In the laboratory, Y2Fe17 (R-3m, Th2Zn17 type) shows a unit cell of a = 8.46 Å, c = 12.41 Å.

According to lab measurements, MgIn2S4 (Fd-3m, spinel) has a unit cell of a = 10.72 Å.

According to lab measurements, SiC (P63mc, 2H, 300 K) has a unit cell of a = 3.08 Å, c = 5.04 Å.

According to lab measurements, Ta44Mn6Al36C14 (Fd-3m, eta (filled Ti2Ni type)) has a unit cell of a = 11.64 Å.

In the laboratory, TaS3 (orthorhombic) shows a unit cell of a = 36.79 Å, b = 15.18 Å, c = 3.34 Å.

According to lab measurements, Nb2C (β, hexagonal) has a unit cell of a = 5.4 Å.

In the laboratory, YRh3B2 (ErIr3B2 type) shows a unit cell of a = 5.38 Å, b = 9.32 Å, c = 3.1 Å.

According to lab measurements, FeSO4(H2O)2 has a unit cell of a = 6.32 Å, b = 7.75 Å, c = 8.99 Å.

According to lab measurements, Nb2O5 (P) has a unit cell of a = 3.9 Å, c = 25.43 Å.

In the laboratory, CeRh2 shows a unit cell of a = 7.54 Å.

In the laboratory, Ho0.6Gd0.4Al2 shows a unit cell of a = 7.85 Å.

In the laboratory, Fe0.788Cr0.212 (powder, bcc, nanocrystalline, ball-milled 24 h, composition converted from wt%) shows a unit cell of a = 2.88 Å.